| formula | superconducting temperature [K], experimental |
|---|---|
| Bi0.26Tl0.74 (cubic, disordered) | 4.4 |
| TmBa2Cu3O7 (ceramic, zero resistance, oxygen content given only as O(9-y)) | 90 |
| Nb0.9848O0.0152 (oxygen dissolved in Nb wire) | 8 |
| Nb0.44Ti0.56 (zero field) | 10 |